Laboratory data

According to lab measurements, Mg (P63/mmc, hcp) has a Young's modulus of 43 GPa.